| compound | core-level binding energy [eV], measured |
|---|---|
| Ge (3d5/2, for Ge, 298 K) | 30 |
| ZnO (1s, C 1s reference 285.0 eV, for O) | 530.8 |
| Sr (3s, for Sr) | 358 |
| CoO (film, 2p3/2, ultrathin interface layer, C 1s at 284.6 eV, for Co) | 780.1 |
| La0.90Sr0.10CrO3 (2p3/2, Cr3+ component, C 1s at 284.8 eV, for Cr) | 575.8 |
| TiN (film, N 1s, sputtered film on D6 steel, C 1s at 284.8 eV, for N) | 396.7 |
| Th (4f7/2, for Th) | 335 |
| SiO2 (2p, C 1s = 284.4 eV reference, for Si) | 103.35 |